Experimental results

composition, source, unit cell
"NbB2 (P6/mmm, C32)", measured, "a = 3.09 Å, c = 3.31 Å"